Measured properties

compound & method & unit cell \\
\hline
Fe3B7O13Cl (R3c, trigonal boracite, 298 K) & experiment & a = 8.62 Å, c = 21.05 Å \\
Ba2Ca5Dy18ZrO36 (P63) & experiment & a = 17.69 Å, c = 3.37 Å \\